Experimental results

compound, source, unit cell
Na2B4O7(H2O)5, measured, "a = 11.18 Å, c = 21.04 Å"
"RbHg11 (Pm-3m, BaHg11 type)", measured, a = 9.707 Å
Ir4Si5 (Rh4Si5 type), measured, "a = 12.354 Å, b = 3.618 Å, c = 5.881 Å"
"Pb3Sc2WO9 (perovskite, cubic perovskite subcell)", measured, a = 4.067 Å
CdSnAs2, measured, a = 6.093 Å
BaAl1.5HoSi2.5O1.5N5.5 (hexagonal), measured, "a = 6.115 Å, c = 10.002 Å"
GdClH2 (R-3m), measured, "a = 3.777 Å, c = 29.467 Å"
"Fe3W3C (Fd-3m, η-carbide)", measured, a = 11.06 Å